Measured properties

Q: What formation enthalpy has been measured for SrSO4 (Pnma, celestite, 298.15 K)?
A: -1450 kJ/mol.

Q: What formation enthalpy has been measured for ThO2 (298 K)?
A: -1228 kJ/mol.

Q: What formation enthalpy has been measured for Cu2Te (298.15 K)?
A: -41.8 kJ/mol.

Task: give the experimental result for PbF4 (298 K).
Answer: formation enthalpy -930.7 kJ/mol